Measured properties

formula	reflectance (measured) [%]
Cr (at 480 nm)	65.3
CuFeS2 (I-42d, at 470 nm, chalcopyrite)	31
Bi2S3 (Pnma, bismuthinite, red light, natural mineral, greatest principal value)	49.18
PdSbSe (P213, at 650 nm, milotaite, natural)	49
AgSbS2 (Cc, at 580 nm, miargyrite, R2, higher of two polarisations)	38.7
PbS (Fm-3m, at 584 nm, galena)	41.9
Cu9Ag5HgS8 (at 640 nm, balkanite, R2, polished section)	25.1
AgPbCu2Bi5S10 (C2/m, at 640 nm, cupropavonite, R1, minimum for polarized light)	41.9
MoS2 (at 540 nm, molybdenite, maximum)	45
AlSb (at 20000 nm, polished surface)	24
Pb5Sn3Sb2S14 (P-1, at 580 nm, franckeite, R1, lower of two polarisations)	35.3
Ag (film, at 650 nm, fresh vacuum-evaporated surface)	98.3
Ag8GeS6 (argyrodite, polished mineral)	27
Fe (at 400 nm, mean of natural iron samples, polished section)	50
PbBi2S4 (Pnma, at 400 nm, galenobismutite, R2, polished section)	51.1
FeAsS (P21/c, at 640 nm, arsenopyrite, R2, polarised, polished section)	50.7
Ag (average over visible spectrum, normal incidence in air)	98.5
Ge (Fd-3m, at 20000 nm, diamond)	33.8
FeAsS (at 640 nm, arsenopyrite, along b)	53
Fe (at 650 nm, polished surface, 293 K)	59.5
Pd1.99As0.81Bi0.2 (at 470 nm, R2 polarisation, natural mineral)	54.5
Ag2ZnSnS4 (at 700 nm, pirquitasite, R1, natural Fe-bearing grain)	21.6
NiAs (nickeline, green light, in the basal plane)	48.9
W (at 488 nm)	49